Reported measurements

- Dy (P63/mmc, α, hcp, first-order, from helicoidal antiferromagnetic): Curie temperature (measured) 86 K
- SmNi3FeB: Curie temperature (measured) 325 K
- Er0.20Tb0.80: Curie temperature (measured) 150 K
- Ba2FeReO6 (double perovskite): Curie temperature (measured) 300 K
- Fe1.7Co0.3P: Curie temperature (measured) 423 K
- Er0.333Fe0.067Al0.600: Curie temperature (measured) 16 K
- LuFe10V2 (I4/mmm, ThMn12 type): Curie temperature (measured) 483 K
- Fe0.65Ni0.35: Curie temperature (measured) 520 K
- Ni0.9407V0.0593: Curie temperature (measured) 308 K
- GdFeSi (P4/nmm, CeFeSi type): Curie temperature (measured) 130 K
- La0.7Sr0.25Na0.05MnO3 (rhombohedral): Curie temperature (measured) 362 K
- ErAl1.70Ni0.30: Curie temperature (measured) 28.5 K
- Cr2Si2Te6 (bulk, approximate): Curie temperature (measured) 33 K
- Er0.187Ho0.813Rh4B4 (reentrant superconductor, zero field): Curie temperature (measured) 5 K
- PbCr2S4: Curie temperature (measured) 138 K
- EuRh3B2: Curie temperature (measured) 46 K